Measured properties

## ZrH1.85 (298 K)
Measured results
resistivity: 54.7 μΩ cm